Laboratory data

NbC0.83 (Fm-3m, B1 (rock-salt type), disordered vacancies) by measurement -> unit cell a = 4.453 Å
InFeZnO4 (R-3m, (1,1)-type) by measurement -> unit cell c = 26.1 Å
LiBaAlF6 (LiBaCrF6 type) by measurement -> unit cell a = 5.328 Å, b = 10.142 Å, c = 8.521 Å
MnMoO4 (MnMoO4 II (high-pressure, monoclinic), quenched to ambient conditions) by measurement -> unit cell c = 4.963 Å
SiO2 (I-42d, β-cristobalite) by measurement -> unit cell a = 5.07 Å, c = 7.17 Å
Y1.95Tm1.05Ga5O12 (Ia-3d, garnet) by measurement -> unit cell a = 12.256 Å
SiC (α, wurtzite type) by measurement -> unit cell a = 3.08 Å
Cu2O (Pn-3m, cubic) by measurement -> unit cell a = 4.26 Å